Measurements on NaNi2(MoO4)2(OH)(H2O) (powder, 15 K) yield a unit cell of a = 9.39 Å, b = 6.293 Å, c = 7.573 Å.
By experiment, one obtains for SiO2 (P41212, keatite) a unit cell of a = 7.46 Å, c = 8.6 Å.
Measurements on CaMn(CO3)2 (dolomite type, synthetic, cation distribution considered disordered) yield a unit cell of a = 4.88 Å, c = 16.367 Å.
Measurements on CaEr0.5Nb0.5O3 (monoclinic perovskite) yield a unit cell of a = 4.02 Å, b = 4.01 Å, c = 4.02 Å.
Measurements on Cu1.47Mo3S4 (R-3, CoMo3S4 type, hexagonal axes, 298 K) yield a unit cell of a = 9.735 Å, c = 10.221 Å.
By experiment, one obtains for La0.7Ba0.291Ca0.009MnO3 (R-3c, polycrystal, rhombohedral perovskite) a unit cell of a = 5.546 Å, c = 13.519 Å.
By experiment, one obtains for TmCoO3 (orthorhombic) a unit cell of a = 5.104 Å, b = 5.417 Å, c = 7.325 Å.
Measurements on MoN0.65 (film, hexagonal, (00l) oriented on (100) MgO, N/Mo from RBS) yield a unit cell of c = 6 Å.